Measured properties

Task: give the experimental result for (NH4)2SO3 (298 K).
Answer: formation enthalpy -212 kcal/mol

Q: What formation enthalpy has been measured for MgH2 (TiO2 type)?
A: -18 kcal/mol.

Q: What formation enthalpy has been measured for UOBr2 (298 K)?
A: -233 kcal/mol.

Q: What formation enthalpy has been measured for AgBr (II, 298 K)?
A: -24 kcal/mol.

Task: give the experimental result for CrN (cubic, 298 K).
Answer: formation enthalpy -30 kcal/mol

Q: What formation enthalpy has been measured for OsO4 (298 K)?
A: -94 kcal/mol.

Task: give the experimental result for Fe2O3 (hematite (α), 298 K).
Answer: formation enthalpy -197 kcal/mol

Task: give the experimental result for WO3.
Answer: formation enthalpy -193 kcal/mol

Task: give the experimental result for BaH2 (298 K).
Answer: formation enthalpy -41 kcal/mol

Task: give the experimental result for YN (fcc, 298 K).
Answer: formation enthalpy -72 kcal/mol

Task: give the experimental result for BaO2 (291 K).
Answer: formation enthalpy -152 kcal/mol

Q: What formation enthalpy has been measured for NaF (291 K)?
A: -136 kcal/mol.

Task: give the experimental result for Pb3SO6 (298 K).
Answer: formation enthalpy -334 kcal/mol

Q: What formation enthalpy has been measured for MgO (possibly amorphous, state uncertain, 291 K)?
A: -146 kcal/mol.

Task: give the experimental result for MnSO4(H2O) (298 K).
Answer: formation enthalpy -329 kcal/mol

Task: give the experimental result for Fe2(SO4)3.
Answer: formation enthalpy -617 kcal/mol

Task: give the experimental result for CdCl2 (298 K).
Answer: formation enthalpy -92 kcal/mol

Task: give the experimental result for Na2.96AlF5.96 (powder, 298.15 K).
Answer: formation enthalpy -787 kcal/mol

Task: give the experimental result for TiB2.056 (corrected for dissolved N and C, 298 K).
Answer: formation enthalpy -76 kcal/mol

Q: What formation enthalpy has been measured for Ni5P2 (298 K)?
A: -104 kcal/mol.

Q: What formation enthalpy has been measured for Co2Si (298 K)?
A: -28 kcal/mol.

Task: give the experimental result for Na2SO4 (298 K).
Answer: formation enthalpy -330 kcal/mol

Task: give the experimental result for HfCl4.
Answer: formation enthalpy -234 kcal/mol

Q: What formation enthalpy has been measured for Li2SiO3 (amorphous, glass, 298 K)?
A: -374 kcal/mol.